Values from experiment

InN (P63mc, wurtzite, with GaN, InN's edge is higher) by measurement -> size of the valence band offset 1.05 eV
MgO (film, with AlN, AlN's edge is higher) by measurement -> size of the valence band offset 0.2 eV
GaAs (film, (110) face, GaAs grown on AlAs, MBE at 580 C, with AlAs) by measurement -> size of the valence band offset 0.4 eV
Ge (n-Ge/p-GaAs heterojunction, with GaAs, Ge's edge is higher, 296 K) by measurement -> size of the valence band offset 0.56 eV
TiO2 (P42/mnm, rutile, rutile against anatase, rutile edge higher, approximate, with TiO2) by measurement -> size of the valence band offset 0.7 eV
Cu2ZnSnS4 (film, with CdS, Cu2ZnSnS4's edge is higher) by measurement -> size of the valence band offset 1.02 eV
CdS (with Ge) by measurement -> size of the valence band offset 1.75 eV
CuO (powder, with CeO2, CuO's edge is higher) by measurement -> size of the valence band offset 1.58 eV
AlN (film, wurtzite, AlN grown on GaN, c-plane sapphire substrate, with GaN, GaN's edge is higher) by measurement -> size of the valence band offset 0.6 eV
Ge ((110) face, no intralayer, Ge film on ZnSe(110), with ZnSe) by measurement -> size of the valence band offset 1.45 eV
GaN (film, hexagonal, GaN grown on AlN, with AlN, GaN's edge is higher) by measurement -> size of the valence band offset 0.6 eV
LiCoO2 (film, ZrO2 sputter-deposited on LiCoO2, with ZrO2) by measurement -> size of the valence band offset 1.7 eV
SiO2 (amorphous, film, (100) face, ultraclean thermal oxide on Si(100), with Si) by measurement -> size of the valence band offset 4.5 eV
InN (film, wurtzite, after rough correction for strain-induced piezoelectric fields, with AlN, InN's edge is higher) by measurement -> size of the valence band offset 1.81 eV
GaAs (film, p-type GaAs layers, undoped AlGaAs barrier, at zero bias, with Al0.38Ga0.62As, GaAs's edge is higher) by measurement -> size of the valence band offset 0.19 eV
InAs (with Ge, Ge's edge is higher) by measurement -> size of the valence band offset 0.33 eV
InAs ((110) face, amorphous Si overlayer, with Si) by measurement -> size of the valence band offset 0.15 eV
AlAs (with Ge, Ge's edge is higher) by measurement -> size of the valence band offset 0.95 eV
Al2O3 (film, Al2O3 by plasma-enhanced ALD, with Ga2O3, Ga2O3's edge is higher) by measurement -> size of the valence band offset 0.7 eV
Al0.74Ga1.26O3 (film, (100) face, PLD film on (100) β-Ga2O3, with Ga2O3) by measurement -> size of the valence band offset 0.13 eV
InAs ((110) face, InAs grown on GaAs, with GaAs, InAs's edge is higher) by measurement -> size of the valence band offset 0.18 eV
Al0.25Ga0.75As (approximate composition, with GaAs) by measurement -> size of the valence band offset 0.1 eV
HfO2 (with GaAs, GaAs's edge is higher) by measurement -> size of the valence band offset 2 eV